Values from experiment

formula, source, standard entropy [J/(mol K)]
"Mn3O4 (tetragonal, 298 K)", experimental, 154
"Tb (α, 298 K)", experimental, 73
"TiN (osbornite, 298.15 K)", experimental, 30
"RuSe2 (Pa-3, pyrite type, 298 K)", experimental, 82
ZnSO4(H2O)7 (298.15 K), experimental, 389
"FeOCl (rhombic, 298 K)", experimental, 77
"FeB (orthorhombic, 298.15 K)", experimental, 28
Th3Si5 (298 K), experimental, 232
"Sm2O3 (α, 298 K)", experimental, 151
"NaIO3 (rhombic, 298 K)", experimental, 135
CaF2 (298 K), experimental, 69
NaVO3 (298 K), experimental, 114